- ZnO (P63mc, zincite, constant electric field, 298 K): shear modulus (experimental) 46.3 GPa
- WC: shear modulus (experimental) 300 GPa